MoAs2 is a metal (Eg = 0 eV). AgAsSe2 exhibits a band gap of 0.9 eV. Tl3AsS4 is a semiconductor whose band gap is 1.8 eV. The band gap of K2Cr3As3 is 0 eV, as it is metallic.